{"formula": "Hf (Richardson work function, not temperature-corrected)", "source": "experimental", "work function [eV]": 3.53}
{"formula": "Bi2Te3", "source": "experimental", "work function [eV]": 5.1}
{"formula": "Au ((110) face)", "source": "experimental", "work function [eV]": 5.37}
{"formula": "BiOBr (powder, as-prepared powder, n-type)", "source": "experimental", "work function [eV]": 3.79}